Q: What superconducting temperature has been measured for HgBa2Ca2Cu3O8 (perovskite layers)?
A: 133 K.

Task: give the experimental result for Mo (bulk).
Answer: superconducting temperature 0.915 K

Q: What superconducting temperature has been measured for La0.1Ce0.1Pr0.2Nd0.3Sm0.3O0.5F0.5BiS2?
A: 4.9 K.

Task: give the experimental result for Tl2Ba2CuO6 (Tl-2201, annealed in Ar at 400 C).
Answer: superconducting temperature 75 K

Q: What superconducting temperature has been measured for LaRu4As12 (Im-3, filled skutterudite, Cd/As flux grown)?
A: 10.45 K.

Task: give the experimental result for CeIrIn5 (tetragonal).
Answer: superconducting temperature 0.4 K

Task: give the experimental result for HgBa2CaCu2O6 (P4/mmm, nominal oxygen content).
Answer: superconducting temperature 127 K

Task: give the experimental result for Hg2Na.
Answer: superconducting temperature 1.62 K

Q: What superconducting temperature has been measured for Co4Sc5Si10 (Sc5Co4Si10 type)?
A: 5 K.

Q: What superconducting temperature has been measured for NbTe2 (monoclinic)?
A: 0.7 K.

Task: give the experimental result for Ta3Sn (Pm-3n, Cr3Si type, long-range order degree 0.68 (maximum)).
Answer: superconducting temperature 8.35 K

Task: give the experimental result for B4Ru4Sc (B4LuRu4 type).
Answer: superconducting temperature 7.2 K

Task: give the experimental result for CuSe2 (Pa-3, pyrite, synthesized under high pressure).
Answer: superconducting temperature 2.4 K

Q: What superconducting temperature has been measured for Bi2Sr2CaCu2O8.18?
A: 83 K.

Q: What superconducting temperature has been measured for Y0.9Ca0.1Ba2Cu4O8 (polycrystal)?
A: 82 K.

Task: give the experimental result for Bi2Sr2CaCu2O8.
Answer: superconducting temperature 88 K

Q: What superconducting temperature has been measured for Ba2YCu3O7 (film, zero resistance, epitaxial film on YSZ-buffered Si)?
A: 88 K.

Task: give the experimental result for Al.
Answer: superconducting temperature 1.196 K

Q: What superconducting temperature has been measured for Pd3Ag2S?
A: 1.13 K.

Q: What superconducting temperature has been measured for MoN1.17 (Fm-3m, film, B1, onset, epitaxial on ferrite, excess nitrogen)?
A: 8 K.

Task: give the experimental result for Cd (bulk).
Answer: superconducting temperature 0.52 K

Q: What superconducting temperature has been measured for YBa2Cu3O6.76 (polycrystal)?
A: 57 K.

Q: What superconducting temperature has been measured for In (tetragonal)?
A: 3.4145 K.

Q: What superconducting temperature has been measured for Hf5Re24 (I-43m, α-Mn type (χ phase))?
A: 4.3 K.

Q: What superconducting temperature has been measured for Eu0.5Ca0.5RbFe4As4 (P4/mmm, polycrystal, 1144-type, approximate onset of diamagnetism)?
A: 36 K.

Q: What superconducting temperature has been measured for YBa2Cu3O7 (Y-123, nominal formula)?
A: 92 K.

Task: give the experimental result for Li2Pd3B (distorted antiperovskite, approximate).
Answer: superconducting temperature 7 K

Task: give the experimental result for TmRh4B4.
Answer: superconducting temperature 9.86 K

Task: give the experimental result for KFe2As2 (I4/mmm, ThCr2Si2 type).
Answer: superconducting temperature 3.7 K

Task: give the experimental result for YBa2Cu3O7 (film, 5.0 um PLD film, SrTiO3 buffer grown at 760 C).
Answer: superconducting temperature 91 K

Task: give the experimental result for Nb0.99445O0.00555 (oxygen in solid solution).
Answer: superconducting temperature 8.5 K

Q: What superconducting temperature has been measured for NbO (NaCl type)?
A: 1.3 K.